Laboratory data

| compound | diffusion prefactor D0 [cm²/s], lab-measured |
|---|---|
| Ag0.859Al0.141 (polycrystal, for Ag, 973 to 1123 K) | 0.73 |
| Al2O3 (R-3c, α (sapphire), Ti-doped, for O, 1473 to 1773 K) | 0.0022 |
| Ti0.99Sn0.01 (β, for Sn, 1277 to 1523 K) | 8.4e-07 |
| GaP (for S) | 3200 |
| Fe2Al (A2/B2, approximate composition, for Fe) | 11 |
| HgSe (for Se) | 2e-07 |
| Ni (for H, 220 to 631 K) | 0.0048 |
| Pu0.2Zr0.8 (intrinsic diffusion in alloy, for Pu) | 0.6 |
| Fe (Im-3m, α, δ, for H, 673 to 1173 K) | 0.0022 |
| Si (neutral-vacancy term, intrinsic, for In) | 0.6 |
| Zr0.947Ta0.053 (for Zr, 1173 to 1473 K) | 0.00015 |
| Si (for B) | 16 |
| In (single crystals and polycrystals, for In, 323 to 433 K) | 1.02 |
| Cu (fcc, for Al) | 0.38 |
| Ge (for O, 900 to 1200 K) | 0.17 |
| Ni (polycrystal, for Cu, 1323 to 1633 K) | 0.57 |
| Fe (bcc, for H) | 0.0012 |
| Zr0.86Al0.14 (interdiffusion, for Al, 1373 to 1573 K) | 0.076 |
| Ni (for Cr) | 1.1 |
| Al (for Zn, 676 to 832 K) | 0.9 |
| Ag0.9584Cu0.0416 (for Ag, 1023 to 1163 K) | 1.84 |
| Co0.486Ga0.514 (polycrystal, for Co) | 2000 |
| Cu0.902Pt0.098 (for Pt, 1179 to 1331 K) | 0.093 |
| ZrO2 (for O, 773 to 1173 K) | 0.00973 |
| Ca2SiO4 (α', for Ca) | 0.036 |
| SiO2 (amorphous, fused silica, Ilmenau silica glass, homogeneous region, under gamma irradiation, two temperatures only, for Na, 1473 to 1573 K) | 0.000211 |
| Cu (polycrystal, for Cu, 1133 to 1333 K) | 0.33 |
| Ti (for V, 1173 to 1818 K) | 0.00031 |
| CoO (chemical diffusion coefficient, for Co, 1073 to 1313 K) | 0.00931 |
| CsCl (for Cl, 760 to 880 K) | 0.7 |
| Fe (α, with ferromagnetic Q(1+0.23s^2), for Co, 859 to 1173 K) | 2.8 |
| Al0.506Zn0.494 (for Zn, 598 to 713 K) | 0.048 |